## SiO2 (amorphous, film, LPCVD from TEOS at 700 C)
Measured results
refractive index: 1.5

## TiO2 (film, antireflection coating)
Measured results
refractive index: 2.6

## Cu (film, at 950 nm, thick annealed film)
Measured results
refractive index: 0.13

## Ca5(PO4)3Cl (at 589 nm, along c)
Measured results
refractive index: 1.7

## CaH2P2O7 (at 589 nm, along c)
Measured results
refractive index: 1.5

## InAs (at 590.4 nm)
Measured results
refractive index: 4.1

## LiNbO3 (at 633 nm, trigonal 3m, along c)
Measured results
refractive index: 2.2

## CsGa(SO4)2(H2O)12 (at 589 nm, alum)
Measured results
refractive index: 1.5

## CdTe (mean over 1.0-23 um)
Measured results
refractive index: 2.6

## SiO2 (at 589 nm, α-cristobalite, middle principal value)
Measured results
refractive index: 1.5

## InP
Measured results
refractive index: 3.3

## Al2SiO4F1.9(OH)0.1 (at 589 nm, topaz, F content inferred from gamma index, least principal value, 298 K)
Measured results
refractive index: 1.6

## CaF2 (mid-range infrared, rounded)
Measured results
refractive index: 1.4

## Al2SiO4F2 (topaz, limpid topaz, listed as extraordinary, greatest principal value)
Measured results
refractive index: 1.6

## LiKSO4 (at 589 nm, along c, 298 K)
Measured results
refractive index: 1.5

## AgGaSe2 (at 725 nm, in the basal plane)
Measured results
refractive index: 2.8